Values from experiment

| compound | unit cell, measured |
|---|---|
| Cu2HgGeS4 (orthorhombic, high-temperature modification) | b = 6.555 Å |
| Mg5Yb6Si5O24 (Ia-3d) | a = 12.02 Å |
| Cu2Ba14In4N7 (monoclinic) | a = 9.322 Å, b = 8.009 Å, c = 21.651 Å |
| Mn3O4 (I41/amd, hausmannite, large spinel-type cell) | a = 8.14 Å, c = 9.42 Å |
| P4S3 (orthorhombic, axis setting with a > b) | a = 10.63 Å, b = 9.69 Å |
| K2Hg(CN)4 (Fd-3m, powder, spinel-type, 298 K) | a = 12.784 Å |
| LiNbO3 (powder, ilmenite type) | a = 5.212 Å, c = 14.356 Å |
| CoGe2 (orthorhombic, pseudotetragonal, B-face centered) | a = 5.68 Å, b = 5.68 Å, c = 10.82 Å |
| BaCe0.2Zr0.6Y0.2O3 (Pm-3m, ceramic, cubic perovskite, oxygen-deficient, O3-delta) | a = 4.268 Å |
| KTcO4 (I41/a, scheelite) | a = 5.63 Å, c = 12.867 Å |
| TbFe3H4.2 | a = 5.355 Å, c = 26.71 Å |
| MgAl2O4 (Fd-3m, spinel, quenched from 1473 K) | a = 8.083 Å |
| La3Si5 | a = 4.25 Å |
| HfSiO4 (I41/amd, zircon type (hafnon), synthetic) | a = 6.581 Å |
| CaB6 (Pm-3m, CaB6 type, 300 K) | a = 4.152 Å |
| Eu5In2Sb6 (orthorhombic) | a = 12.51 Å, b = 14.584 Å, c = 4.624 Å |